Reported measurements

[experimental] K (Im-3m, bcc, 293 K): unit cell = a = 5.31 Å
[experimental] RbTiOAsO4: unit cell = a = 13.257 Å
[experimental] Pb4Sb6S13 (robinsonite, triclinic): unit cell = c = 3.971 Å
[experimental] Cd4SiS6 (monoclinic): unit cell = c = 12.336 Å
[experimental] TeO2 (tellurite, 298 K): unit cell = a = 5.607 Å, b = 12.034 Å, c = 5.463 Å
[experimental] ErVB4 (YCrB4 type, 298 K): unit cell = c = 3.434 Å
[experimental] BaRuO3 (R-3m, 9R): unit cell = a = 5.747 Å, c = 21.602 Å
[experimental] LiNi0.5Mn0.5O2 (R-3m, α-NaFeO2 type): unit cell = a = 2.892 Å, c = 14.3 Å
[experimental] Zn(OH)1.5(N3)0.5 (hydroxyazide III, single-layer lattice): unit cell = a = 6.38 Å, c = 7 Å
[experimental] Cu0.5Ni1.5SnS4 (Fd-3m, spinel): unit cell = a = 10.3 Å
[experimental] Pb3AlF9(H2O) (aravaipaite): unit cell = a = 5.842 Å, b = 25.2 Å, c = 5.652 Å
[experimental] CuInSnS4 (film, sphalerite cell, spray-pyrolysed): unit cell = a = 5.53 Å
[experimental] NaCa3(UO2)(CO3)3(SO4)F(H2O)4 (dehydrated schröckingerite, triclinic cell, dried 4 h at 75 C): unit cell = a = 9.52 Å, b = 9.52 Å, c = 11.1 Å
[experimental] KH2AsO4 (I-42d): unit cell = a = 7.628 Å, c = 7.16 Å
[experimental] Sb2O4: unit cell = a = 5.424 Å, b = 11.76 Å, c = 4.804 Å
[experimental] Na3Mn4Te6: unit cell = a = 8.274 Å, b = 14.083 Å, c = 7.608 Å
[experimental] WO3 (orthorhombic, Pmnb setting): unit cell = a = 7.341 Å, b = 7.57 Å, c = 7.754 Å
[experimental] MnO (fcc lattice): unit cell = a = 4.44 Å
[experimental] CsMnF4 (P4/n, tetragonal, 298 K): unit cell = a = 7.944 Å
[experimental] DyCo2.6Ga2.4 (HoNi2.6Ga2.4 type): unit cell = a = 8.811 Å, c = 4.055 Å
[experimental] Rb2LiDyCl6 (Fm-3m, elpasolite (cubic K2NaAlF6 type)): unit cell = a = 10.354 Å
[experimental] RbPbPS4 (orthorhombic, below the 182-184 K transition, different axis setting, 153 K): unit cell = a = 6.399 Å, b = 6.69 Å, c = 17.297 Å
[experimental] GaLu (CrB type): unit cell = a = 4.217 Å, b = 10.532 Å, c = 3.995 Å
[experimental] Cr2O3 (film, CVD film annealed at 500 C in air): unit cell = a = 4.939 Å, c = 13.627 Å
[experimental] Ca8Al4(OH)24(CO3)Cl2(H2O)9.6 (hydrocalumite): unit cell = a = 10.02 Å, b = 11.501 Å, c = 16.286 Å
[experimental] Na8Hg3 (β, monoclinic, distorted Li3Bi): unit cell = a = 7.676 Å, b = 7.676 Å, c = 7.676 Å
[experimental] Po (Pm-3m, simple cubic): unit cell = a = 3.35 Å
[experimental] LaPdTl (P-62m, Fe2P type): unit cell = a = 7.873 Å, c = 4.027 Å
[experimental] Ga0.5In0.5P: unit cell = a = 5.65 Å
[experimental] NaFeAs (orthorhombic, below structural transition at 52 K): unit cell = a = 5.589 Å, b = 5.569 Å, c = 6.992 Å
[experimental] YS2 (tetragonal): unit cell = a = 7.71 Å, c = 7.89 Å
[experimental] BaLa4Ti4O15 (P-3c1, 10H): unit cell = a = 5.567 Å, c = 22.46 Å